Measured properties

Task: give the experimental result for K2UF6 (β1-Na2ThF6 type).
Answer: unit cell a = 6.54 Å

Q: What unit cell has been measured for IrGe1.5S1.5 (skutterudite)?
A: a = 8.297 Å.

Q: What unit cell has been measured for Cs3V2Br9 (P63/mmc)?
A: a = 7.52 Å, c = 18.63 Å.

Task: give the experimental result for Ti3O5 (β (monoclinic), 298 K).
Answer: unit cell a = 9.9 Å